Measured properties

Q: What Debye temperature has been measured for Np?
A: 188 K.

Task: give the experimental result for Fe (derived from measured sound speeds, elastic).
Answer: Debye temperature 470 K

Task: give the experimental result for Sn (tetragonal, from specific heat between θ/2 and θ, calorimetric).
Answer: Debye temperature 160 K

Q: What Debye temperature has been measured for C (Fd-3m, diamond, approximate value)?
A: 1840 K.

Q: What Debye temperature has been measured for Li (measured at about half the Debye temperature)?
A: 344 K.

Q: What Debye temperature has been measured for Co?
A: 436 K.

Task: give the experimental result for ReO3 (Pm-3m, ReO3 type, from low-temperature specific heat, calorimetric).
Answer: Debye temperature 460 K

Q: What Debye temperature has been measured for Hg (solid, fit where Cv is about half the Dulong-Petit value, calorimetric)?
A: 100 K.

Q: What Debye temperature has been measured for Ge (Fd-3m, diamond type)?
A: 360 K.

Task: give the experimental result for Ta2N.
Answer: Debye temperature 231 K

Task: give the experimental result for TlBr0.46I0.54 (Pm-3m, CsCl type, diffraction, 298 K).
Answer: Debye temperature 90 K

Q: What Debye temperature has been measured for C (graphite, pyrolytic graphite)?
A: 800 K.